{"formula": "Al2O3 (R-3c, α (corundum))", "source": "measured", "Young's modulus [GPa]": 480}
{"formula": "Cu (whisker, along whisker axis)", "source": "measured", "Young's modulus [GPa]": 124}
{"formula": "TiO2 (P42/mnm, rutile)", "source": "measured", "Young's modulus [GPa]": 293}
{"formula": "Ag (293 K)", "source": "measured", "Young's modulus [GPa]": 80}
{"formula": "HfC (ceramic)", "source": "measured", "Young's modulus [GPa]": 480}
{"formula": "SiO2 (amorphous, fused silica, 293 K)", "source": "measured", "Young's modulus [GPa]": 72.6}
{"formula": "W2B5", "source": "measured", "Young's modulus [GPa]": 770}
{"formula": "SiO2 (amorphous, silica glass)", "source": "measured", "Young's modulus [GPa]": 72.2}